Measured properties

Measurements on Sr2CaIrO6 (double perovskite) yield a unit cell of a = 5.78 Å, b = 5.83 Å, c = 8.2 Å.
Measurements on CaO yield a unit cell of a = 4.811 Å.
By experiment, one obtains for Rb3B7O12 (triclinic) a unit cell of a = 6.603 Å, b = 6.632 Å, c = 30.085 Å.
Measurements on Ti5Sn3 (P63/mcm, D8_8) yield a unit cell of a = 8.07 Å, c = 5.46 Å.
Measurements on NH4H2PO4 (I-42d, tetragonal) yield a unit cell of c = 7.55 Å.
Measurements on HBO2 (monoclinic β, P21/c setting, 183 K) yield a unit cell of a = 6.758 Å, b = 8.844 Å, c = 7.075 Å.
By experiment, one obtains for SrC2 a unit cell of a = 5.822 Å, c = 6.693 Å.
Measurements on CsMnCl3 (P63/mmc, CsMnCl3 II (hexagonal BaTiO3 type), high-pressure form) yield a unit cell of a = 7.268 Å, c = 17.85 Å.
Measurements on Zr2InN (hexagonal) yield a unit cell of a = 3.27 Å, c = 14.83 Å.
Measurements on AlEr2 (Co2Si type) yield a unit cell of a = 6.516 Å, b = 5.015 Å, c = 9.279 Å.
By experiment, one obtains for Ce (Im-3m, δ, bcc, high-temperature phase, 730 C to melting point) a unit cell of a = 4.12 Å.
By experiment, one obtains for FeB49 (R-3m, metastable phase, approximate composition) a unit cell of a = 10.951 Å, c = 23.861 Å.
By experiment, one obtains for GeSe2 (GeSe2(h), GeS2(h) type) a unit cell of b = 16.821 Å.
By experiment, one obtains for CoAsS (F1 type (cubic)) a unit cell of a = 5.55 Å.
Measurements on Mo3Al2C (P4132, polycrystal, β-Mn type) yield a unit cell of a = 6.862 Å.
Measurements on Cd4GeS6 (monoclinic) yield a unit cell of b = 7.088 Å.
By experiment, one obtains for K2MnF5(H2O) (298 K) a unit cell of a = 6.04 Å, b = 8.2 Å, c = 5.94 Å.
By experiment, one obtains for BaV2(P2O7)2 (α) a unit cell of a = 10.621 Å, b = 10.469 Å, c = 9.706 Å.
By experiment, one obtains for SnTe a unit cell of a = 6.298 Å.
Measurements on KCN (Fm-3m, NaCl type) yield a unit cell of a = 6.527 Å.
By experiment, one obtains for Na4SiO4 (K4SnO4 type) a unit cell of a = 5.576 Å, b = 6.191 Å, c = 8.507 Å.
By experiment, one obtains for K5.69Na0.37Ca1.93Ba0.40Mg0.01Si21.38Al10.55Fe0.02O64(H2O)19.6 (merlinoite, 100 K) a unit cell of a = 14.066 Å, b = 14.111 Å, c = 9.943 Å.
By experiment, one obtains for Ni0.618Ti0.078Fe2.304O4 (Fd-3m, polycrystal, spinel, 298 K) a unit cell of a = 8.362 Å.
By experiment, one obtains for GaPO4 (P3121, α-quartz structure, 373 K) a unit cell of a = 4.897 Å, c = 11.021 Å.
Measurements on LaSb1.5Te0.5 (tetragonal) yield a unit cell of a = 4.383 Å, c = 9.438 Å.
By experiment, one obtains for La0.9Sr0.1Ga0.8Mn0.2O2.92 (hexagonal axes) a unit cell of a = 5.518 Å, c = 13.335 Å.
By experiment, one obtains for Tl2Ba2CuO6 (rounded value) a unit cell of c = 23 Å.
Measurements on Br (orthorhombic, Bmab axis setting, 123 K) yield a unit cell of a = 6.67 Å, b = 8.72 Å, c = 4.48 Å.
Measurements on SnNbS3 (orthorhombic) yield a unit cell of c = 11.75 Å.
Measurements on MoC (Fm-3m, α, B1 type, phase in sintered diamond-Mo composite) yield a unit cell of a = 4.27 Å.
By experiment, one obtains for ZnGeAs2 (I-42d, chalcopyrite) a unit cell of a = 5.67 Å, c = 11.14 Å.
Measurements on RbCs2C60 (fcc) yield a unit cell of a = 14.56 Å.